Laboratory data

Experiments find that GdBa2Cu3O7 (oxygen content 7-delta) has a Néel temperature of 2.2 K. Experiment gives CsMnCl3(H2O)2 a Néel temperature of 4.886 K. Experiments find that MnS (fcc lattice of magnetic ions) has a Néel temperature of 160 K. Experiment gives HoB4 a Néel temperature of 7 K. Experiment gives MnTe a Néel temperature of 310 K. Experiments find that BaMnFeF7 has a Néel temperature of 85 K. Experiments find that UO2 (Fm-3m, fluorite, approximate value, simultaneous with Jahn-Teller distortion) has a Néel temperature of 30 K. Experiment gives CuO (tenorite) a Néel temperature of 230 K. Experiments find that FePS3 has a Néel temperature of 116 K. Experiment gives Fe (γ (fcc)) a Néel temperature of 67 K. Experiment gives CeAuSb2 (P4/nmm, B = 0.01 T along c) a Néel temperature of 5.6 K. Experiment gives MnGa2O4 (Fd-3m, spinel) a Néel temperature of 33 K. Experiments find that EuPb3 has a Néel temperature of 22 K. Experiments find that (NH4)2MnF5 has a Néel temperature of 7.5 K. Experiment gives GdAl2Si2 a Néel temperature of 22 K. Experiments find that SmFeO3 has a Néel temperature of 674 K.